Experimental results

Al (at 308 nm) | measured | reflectance 92.5 %
ZnCO3 (at 10000 nm, smithsonite) | measured | reflectance 6 %
PdNiAs (at 540 nm, majakite) | measured | reflectance 52.8 %
La (at 546.1 nm) | measured | reflectance 63 %
Al (at 700 nm, mainly polished surfaces, 298 K) | measured | reflectance 87 %
NiAs2 (at 370 nm, pararammelsbergite, mean of measurements, unpolarised light, polished ore section) | measured | reflectance 57 %
Si (at 2000 nm) | measured | reflectance 28 %
C (at 400 nm, graphite, R1, minimum for polarised light) | measured | reflectance 7.9 %
PtS (at 400 nm, cooperite, natural, 1.5 wt% Pd, 0.8 wt% Ni, in the basal plane) | measured | reflectance 40.9 %
Cu3Se2 (P-421m, at 640 nm, umangite, R2 of bireflectance pair) | measured | reflectance 16.8 %
FeAs2 (loellingite, polished ore mineral, visible light, rounded) | measured | reflectance 55 %
Ag (film, at 600 nm, freshly evaporated opaque film) | measured | reflectance 98.6 %
PtSb2 (Pa-3, at 640 nm, geversite) | measured | reflectance 57.2 %
CuFeS2 (chalcopyrite, visible light) | measured | reflectance 46 %
Cu (at 1500 nm, 25 deg incidence, bright metal surface, 298 K) | measured | reflectance 96.8 %
MnFe2O4 (at 546 nm, jacobsite) | measured | reflectance 19.4 %
Cu10Bi12S23 (C2/m, at 400 nm, cuprobismutite, R1, lower of bireflectance pair, natural mineral) | measured | reflectance 31.5 %
Pb5Sb4S11 (at 640 nm, boulangerite, monoclinic, polarised parallel to c (Rp), along c) | measured | reflectance 34.3 %
RhNiAs (P4/nmm, at 589 nm, zaccariniite, Cu2Sb type, R1, synthetic) | measured | reflectance 55.2 %
Cu2Se (berzelianite, rounded value) | measured | reflectance 28.5 %
Rh (film, at 8000 nm) | measured | reflectance 97.2 %
Cr2O3 (at 589.3 nm) | measured | reflectance 18 %
Co2CuS4 (at 546 nm, carrollite) | measured | reflectance 42.3 %
Pb2.22Cu0.19Sb1.17Bi0.62S5 (Pnma, at 400 nm, jaskolskiite, R1, lower of two polarisations) | measured | reflectance 38.4 %
Ag (film, at 550 nm) | measured | reflectance 98 %
In2O3 (film, at 10000 nm, Sn-doped, RF sputtered) | measured | reflectance 93 %
Ta (at 1000 nm, polished, near-normal incidence) | measured | reflectance 78.5 %
InAs (at 666.6 nm) | measured | reflectance 36 %
MnFe2O4 (at 589 nm, jacobsite) | measured | reflectance 16.9 %
Au (film, at 10000 nm, normal incidence, mirror coating) | measured | reflectance 99.4 %
Al0.804Ga0.196As (at 619.9 nm, pseudo-optical function, no surface overlayer correction) | measured | reflectance 28.3 %
Ag3Mn2Pb4Sb7As4S24 (P21/c, at 652.3 nm, oyonite, Rmax, polarized, in air) | measured | reflectance 36.5 %